Values from experiment

[lab-measured] Er3Al5O12 (Ia-3d, at 589 nm, garnet): refractive index = 1.853
[lab-measured] MgBa(Si2O5)2 (at 589 nm, greatest principal value): refractive index = 1.585
[lab-measured] MnFe2(PO4)2(OH)2(H2O)8 (at 589 nm, laueite): refractive index = 1.658
[lab-measured] Al7O3(BO3)(SiO4)3 (at 589 nm, dumortierite, middle principal value): refractive index = 1.722
[lab-measured] ZnO (film, at 633 nm, sputtered on oxidised Si, laser annealed): refractive index = 1.98
[lab-measured] Na8Ca3Si5O17 (at 589 nm, mean index): refractive index = 1.62
[lab-measured] KCa4FSi8O20(H2O)8 (at 589 nm, apophyllite, in the basal plane): refractive index = 1.5418
[lab-measured] As2S3: refractive index = 2.7
[lab-measured] TiO2 (P42/mnm, at 1529.6 nm, rutile, along c): refractive index = 2.709
[lab-measured] Al2Si2O5(OH)4 (at 589 nm, kaolin, single value): refractive index = 1.57
[lab-measured] Sr2B11O16(OH)5(H2O) (Cc, at 589 nm, veatchite, middle principal value): refractive index = 1.553
[lab-measured] Bi4(SiO4)3 (at 589 nm): refractive index = 2.029
[lab-measured] MgF2 (P42/mnm, at 589 nm, sellaite, relative to air, along c): refractive index = 1.389
[lab-measured] Si (at 10000 nm, 300 K): refractive index = 3.4179
[lab-measured] SrS (at 590 nm): refractive index = 2.11
[lab-measured] AgGaSe2 (at 1600 nm, along c): refractive index = 2.6224
[lab-measured] MgF2 (at 200 nm, along c): refractive index = 1.436
[lab-measured] Gd2SiO5 (Ce-doped scintillator, emission peak 440 nm): refractive index = 1.85
[lab-measured] Tl3AsSe3 (at 1553 nm, in the basal plane, 298 K): refractive index = 3.443
[lab-measured] NH4FeF4 (at 589 nm, greatest principal value): refractive index = 1.516
[lab-measured] TiO2 (I41/amd, anatase, mean index): refractive index = 2.565
[lab-measured] CsCl (Fm-3m, at 656 nm, rock-salt, high-temperature phase): refractive index = 1.531
[lab-measured] MgF2 (at 3300 nm): refractive index = 1.38
[lab-measured] LiNbO3 (at 420 nm, along c, 298 K): refractive index = 2.3038